In the laboratory, Co0.3Ni0.7 (intrinsic diffusion in concentration gradient, for Ni, 1263 to 1423 K) shows a diffusion prefactor D0 of 1.02 cm²/s.
In the laboratory, Cu0.525Zn0.475 (Im-3m, β, A2 bcc, 47-48 at% Zn, disordered, for Sb, 771 to 867 K) shows a diffusion prefactor D0 of 0.08 cm²/s.
According to lab measurements, Si (for Sn) has a diffusion prefactor D0 of 5000 cm²/s.
In the laboratory, Ni33.3Zr66.7 (amorphous, for Au) shows a diffusion prefactor D0 of 2 cm²/s.
According to lab measurements, InAs (F-43m, zincblende, for Au) has a diffusion prefactor D0 of 0.00058 cm²/s.
In the laboratory, Al (for Mg) shows a diffusion prefactor D0 of 0.06 cm²/s.
According to lab measurements, Fe (Im-3m, polycrystal, α, bcc, for Fe, 1082 to 1162 K) has a diffusion prefactor D0 of 5.4 cm²/s.
In the laboratory, Si0.88Ge0.12 (for P, 1073 to 1173 K) shows a diffusion prefactor D0 of 0.11 cm²/s.
According to lab measurements, Cu (dilute, for Fe) has a diffusion prefactor D0 of 1.4 cm²/s.
In the laboratory, Fe (dilute, for Cu, 1184 to 1665 K) shows a diffusion prefactor D0 of 4.16 cm²/s.
In the laboratory, Be (P63/mmc, hcp, for Be, in the basal plane) shows a diffusion prefactor D0 of 0.52 cm²/s.
According to lab measurements, Ge (for Ni) has a diffusion prefactor D0 of 0.8 cm²/s.